Laboratory data

- SiO2 (P42/mnm, stishovite): volume thermal expansion coefficient (experimental) 16.5 10⁻⁶/K
- Mg2SiO4 (Pnma, olivine, 298 K): volume thermal expansion coefficient (experimental) 24.65 10⁻⁶/K
- Sn (273 to 373 K): volume thermal expansion coefficient (experimental) 68.89 10⁻⁶/K
- CaO (from fit to measured volumes, 2073 K): volume thermal expansion coefficient (experimental) 50 10⁻⁶/K
- CaMgSiO4 (monticellite, 1073 K): volume thermal expansion coefficient (experimental) 39 10⁻⁶/K
- CaF2 (fluorite): volume thermal expansion coefficient (experimental) 56.4 10⁻⁶/K
- U (α, 298 to 923 K): volume thermal expansion coefficient (experimental) 61.6 10⁻⁶/K
- Mg2SiO4 (Fd-3m, γ (spinel)): volume thermal expansion coefficient (experimental) 25.5 10⁻⁶/K